In the laboratory, NH4HSO4 (at 589.6 nm, single value for anisotropic crystal) shows a refractive index of 1.5.
According to lab measurements, Y2O3 (average index) has a refractive index of 1.9.
In the laboratory, BaFe8(AsO4)6(OH)8(H2O)14 (at 589 nm, barium pharmacosiderite, tetragonal, least principal value) shows a refractive index of 1.7.
According to lab measurements, CaSiO3 (at 589 nm, parawollastonite, middle principal value) has a refractive index of 1.6.